{"formula": "VCoSi (Co2Si type)", "source": "experimental", "unit cell": "a = 5.95 Å, b = 3.58 Å, c = 6.85 Å"}
{"formula": "KNO3 (orthorhombic, 299 K)", "source": "experimental", "unit cell": "a = 6.43 Å, b = 9.16 Å, c = 5.41 Å"}
{"formula": "Cu4NiGe2S7 (monoclinic)", "source": "experimental", "unit cell": "a = 11.7 Å, b = 5.33 Å, c = 8.31 Å"}
{"formula": "YSe (Fm-3m, rock-salt)", "source": "experimental", "unit cell": "a = 5.7 Å"}
{"formula": "ZrBr4 (Pa-3, cubic, SnI4 type)", "source": "experimental", "unit cell": "a = 10.94 Å"}
{"formula": "ZnAl2Te4 (I-4)", "source": "experimental", "unit cell": "c = 12 Å"}
{"formula": "Cu2SiS3 (tetragonal, low-temperature allotrope)", "source": "experimental", "unit cell": "a = 5.29 Å, c = 10.16 Å"}
{"formula": "CuCe3SiS7 (hexagonal)", "source": "experimental", "unit cell": "a = 10.22 Å"}